ZrSiO4 (I41/amd, zircon, set iii of three) by measurement -> elastic constant C12 70.3 GPa
Cd0.9Mn0.1Te (F-43m, zincblende) by measurement -> elastic constant C12 37 GPa
NaCl (Fm-3m, halite, 298 K) by measurement -> elastic constant C12 12.8 GPa
B5.6C (298 K) by measurement -> elastic constant C12 130.59 GPa
Mg2SiO4 (α) by measurement -> elastic constant C12 64 GPa
SnTe (Fm-3m, 298 K) by measurement -> elastic constant C12 7.5 GPa
Mn2SiO4 (400 K) by measurement -> elastic constant C12 85.5 GPa
Ti (hcp) by measurement -> elastic constant C12 92 GPa
TiN (film, cubic, epitaxial single-crystal film on MgO(001)) by measurement -> elastic constant C12 165 GPa
CaMoO4 (tetragonal, 298 K) by measurement -> elastic constant C12 66.4 GPa
YLiF4 (tetragonal, 298 K) by measurement -> elastic constant C12 60.9 GPa
MgAl2O4 (spinel, 293 K) by measurement -> elastic constant C12 155.4 GPa
CdTe (300 K) by measurement -> elastic constant C12 36.9 GPa
Al68.7Pd21.7Mn9.6 (quasicrystal) by measurement -> elastic constant C12 86 GPa
Mg2SiO4 (forsterite, adiabatic, 298 K) by measurement -> elastic constant C12 69 GPa
SiC (cubic, 298 K) by measurement -> elastic constant C12 151 GPa
Al2O3 (α (sapphire)) by measurement -> elastic constant C12 159 GPa
EuB6 (200 K) by measurement -> elastic constant C12 42 GPa
Na (78 K) by measurement -> elastic constant C12 6.83 GPa
SbSI (paraelectric (phase I), constant electric displacement, 295 K) by measurement -> elastic constant C12 9.6 GPa
NaCN (γ) by measurement -> elastic constant C12 14.44 GPa
Al2O3 (corundum, 298 K) by measurement -> elastic constant C12 162 GPa
SiO2 (amorphous, quartz glass) by measurement -> elastic constant C12 16.1 GPa
RbI (Fm-3m, NaCl type, adiabatic, 298 K) by measurement -> elastic constant C12 3.776 GPa
Cd (80 K) by measurement -> elastic constant C12 40.4 GPa
KCl (Fm-3m, NaCl structure) by measurement -> elastic constant C12 6.98 GPa
ZnS (P63mc, wurtzite, adiabatic, 298 K) by measurement -> elastic constant C12 58.5 GPa
CaFeSi2O6 (hedenbergite, 298 K) by measurement -> elastic constant C12 69 GPa
W (293 K) by measurement -> elastic constant C12 205 GPa
CsBr (Pm-3m, CsCl type, 298 K) by measurement -> elastic constant C12 8.4 GPa
Na0.47Ca0.53Al1.53Si2.47O8 (plagioclase, twinned natural crystal, treated as monoclinic) by measurement -> elastic constant C12 50.7 GPa
Co (hexagonal, 293 K) by measurement -> elastic constant C12 165 GPa